Experimental results

[measured] LaCo12B6 (R-3m): Curie temperature = 160.4 K
[measured] Eu8Ga16Ge30 (Pm-3n, type-I clathrate): Curie temperature = 36 K
[measured] Co2NbSn: Curie temperature = 119 K
[measured] La1.2Sr1.5Ca0.3Mn1.99Cu0.01O7 (I4/mmm, tetragonal bilayered perovskite, 3D ferromagnetic ordering, maximum dM/dT; in-plane order sets in higher): Curie temperature = 44 K
[measured] PrPt2: Curie temperature = 7.7 K
[measured] PrNiGe2 (Cmcm, CeNiSi2 type): Curie temperature = 15 K
[measured] FeRhNb0.0833: Curie temperature = 834 K
[measured] La0.75Ca0.25MnO3 (at 1610 Oe): Curie temperature = 193 K
[measured] La0.85Ba0.15MnO3 (perovskite, at 0.05 T): Curie temperature = 237 K
[measured] Ga0.948Mn0.052As (film, annealed at 200 C for 2 h, 30 nm thick): Curie temperature = 104 K
[measured] RuSr2GdCu2O8 (ceramic, weakly ferromagnetic ordering of Ru sublattice): Curie temperature = 133 K
[measured] Ba2Mg2Fe12O22 (Y-type hexaferrite, ferrimagnetic ordering; helical below 195 K): Curie temperature = 553 K